Measured properties

Q: What piezoelectric coefficient d31 has been measured for Pb0.99Ca0.01Zr0.53Ti0.47O3 (ceramic, poled)?
A: -77 pC/N.

Q: What piezoelectric coefficient d31 has been measured for LiTaO3?
A: -3.08 pC/N.

Q: What piezoelectric coefficient d31 has been measured for BaTiO3 (ceramic, commercial ceramic, 298 K)?
A: -56 pC/N.

Task: give the experimental result for PbZr0.52Ti0.48O3 (ceramic, polarized ceramic).
Answer: piezoelectric coefficient d31 -93.5 pC/N

Q: What piezoelectric coefficient d31 has been measured for Pb(Zn0.3067Nb0.6133Ti0.08)O3 (poled along [111], 298 K)?
A: -29 pC/N.

Task: give the experimental result for PbNb2O6 (ceramic, orthorhombic K-tungsten bronze, poled ceramic).
Answer: piezoelectric coefficient d31 -9 pC/N

Q: What piezoelectric coefficient d31 has been measured for (Pb(Zn0.3333Nb0.6667)O3)0.92(PbTiO3)0.08 (poled along pseudocubic [001])?
A: -1455 pC/N.

Task: give the experimental result for BaTiO3 (ceramic, poled ceramic).
Answer: piezoelectric coefficient d31 -79.1 pC/N

Task: give the experimental result for Gd2(MoO4)3.
Answer: piezoelectric coefficient d31 1.5 pC/N

Task: give the experimental result for LiTaO3.
Answer: piezoelectric coefficient d31 -3 pC/N

Task: give the experimental result for AlN (P63mc, film, wurtzite, epitaxial, dc magnetron sputtered on (0001) Al2O3).
Answer: piezoelectric coefficient d31 -2.65 pC/N

Task: give the experimental result for Ba0.777Pb0.090Ca0.133TiO3 (ceramic, tetragonal perovskite, poled).
Answer: piezoelectric coefficient d31 -20 pC/N

Task: give the experimental result for BaTiO3 (poled along nonpolar [111]C, miniaturized engineered domain structure).
Answer: piezoelectric coefficient d31 -230 pC/N